Reported measurements

Al (polycrystal, 1145 commercial-purity, annealed, 298 K) was studied experimentally, and its Young's modulus equals 69 GPa.
As measured, SiC (whiskers, along fibre) is found to have a Young's modulus of 470 GPa.
Ti (293 K) was studied experimentally, and its Young's modulus equals 105 GPa.
Ta (polycrystal, before oxygen loading) was studied experimentally, and its Young's modulus equals 177.5 GPa.